## Ca3Cu5Si9O26 (C2/c, at 589 nm, liebauite, middle principal value)
Measured results
refractive index: 1.7

## Ba2NaNb5O15 (at 1064.2 nm, point group mm2, middle principal value)
Measured results
refractive index: 2.3

## K2Ce(NO3)6 (at 589 nm, greatest principal value)
Measured results
refractive index: 1.7

## TeO2 (Pbca, at 671 nm, tellurite, middle principal value)
Measured results
refractive index: 2.2

## CaSi3Al2O10(H2O)5 (at 589 nm, levynite, along c)
Measured results
refractive index: 1.5

## Al2O3 (film, at 633 nm, γ, rf sputtered without substrate bias, annealed, polycrystalline, treated as isotropic)
Measured results
refractive index: 1.7

## CaMn2(BeSiO4)3 (at 589 nm, trimerite, middle principal value)
Measured results
refractive index: 1.7

## K2Mg2(SO4)3 (P213, at 589 nm, langbeinite)
Measured results
refractive index: 1.5

## Ag3Br2I (Fm-3m, at 546 nm, rock-salt)
Measured results
refractive index: 2.3

## (NH4)Fe3(SO4)2(OH)6 (R-3m, at 589 nm, ammoniojarosite, along c)
Measured results
refractive index: 1.8

## NaSiNdO4 (at 589 nm, in the basal plane)
Measured results
refractive index: 1.9

## V2O4(SO3)3(H2O)16 (at 589 nm, minasragrite, middle principal value)
Measured results
refractive index: 1.5

## Mn2(AsO4)(OH) (P21/c, at 589 nm, sarkinite, natural mineral, middle principal value)
Measured results
refractive index: 1.8

## CaO (free lime in clinker)
Measured results
refractive index: 1.8

## Tl2WO4 (at 589 nm)
Measured results
refractive index: 2.1

## SnO2 (P42/mnm, at 589 nm, cassiterite, single value)
Measured results
refractive index: 2

## Ca5Si6O17(H2O) (at 589 nm, tobermorite, greatest principal value)
Measured results
refractive index: 1.6

## Ni (at 12398 nm)
Measured results
refractive index: 9.5

## CaNi(CN)4(H2O)5 (at 546 nm, orthorhombic, greatest principal value)
Measured results
refractive index: 1.6

## RbTiOPO4 (at 577 nm, least principal value, 298 K)
Measured results
refractive index: 1.8

## NH4Dy(SO4)2(H2O)4 (n_x of biaxial crystal, least principal value)
Measured results
refractive index: 1.5

## Mg1.48Fe0.52SiO4 (Fd-3m, at 589 nm, ringwoodite (spinel))
Measured results
refractive index: 1.8

## Al2SiO5 (at 589 nm, sillimanite, middle principal value)
Measured results
refractive index: 1.7

## NaAlSi2O6(H2O) (at 589 nm, analcite)
Measured results
refractive index: 1.5